Laboratory data

Lu2Cl2C (P-3m1, 1T, for Lu-Cl) by measurement -> bond length 2.7 Å
GdBa2Cu3O7 (Pmmm, orthorhombic, rare earth to O(3) bond, for Gd-O) by measurement -> bond length 2.4 Å